Measured properties

| formula | density [g/cm³], lab-measured |
|---|---|
| CaFe3Si2O8(OH) (ilvaite, from specific gravity of mineral) | 4 |
| Mo (metal fibre) | 10 |
| (CaO)3Al2O3(CaSO4)3(H2O)31 (ettringite, 298 K) | 1.7 |
| CoAl | 6 |
| (ZrO2)0.97(Y2O3)0.03 (ceramic, tetragonal, coated starting powder) | 6 |
| Mg2CoH5 | 2.9 |
| Pr (hexagonal close packed, 298 K) | 6.8 |
| Cu2S (chalcocite, 298 K) | 5.8 |
| Ho2Si2O7 (powder, type B (triclinic), 293 K) | 6.1 |
| MgSO4(H2O)7 | 1.7 |
| Th (fcc) | 12 |
| C60 (fullerene C60) | 1.7 |
| Sm4InSbS9 (tetragonal, X-ray density) | 5.4 |
| PuC2 (theoretical (fully dense)) | 11 |
| V2As | 6.4 |
| SiO2 (high-temperature quartz) | 2.5 |